Measured properties

[measured] BaCeO3 (for Ce-O): bond length = 2.2 Å
[measured] LiNbO3 (R3c, LiNbO3 type, for Li-O): bond length = 2.05 Å